## Na
Measured results
vacancy formation energy: 0.4 eV

## Pt (fcc)
Measured results
vacancy formation energy: 1.51 eV

## Ag
Measured results
vacancy formation energy: 1.1 eV